| composition | defect level below the conduction band [eV], lab-measured |
|---|---|
| SiC (10H, donor, heavily doped, nitrogen concentration about 3e18 cm-3, for N) | 0.035 |
| Ge (electron trap, donor assignment questioned, for Pt) | 0.17 |